Measured properties

compound & method & refractive index \\
\hline
Pb9Ag3Cu8Cl21(OH)16(H2O) (at 589 nm, boleite, along c) & experiment & 2.03 \\
(N2H4)2(H2GeF6) (at 589 nm, monoclinic, greatest principal value) & experiment & 1.464 \\
KH2PO4 (at 633 nm, tetragonal -42m, in the basal plane) & experiment & 1.5074 \\
CuGaS2 (at 10000 nm, along c) & experiment & 2.4311 \\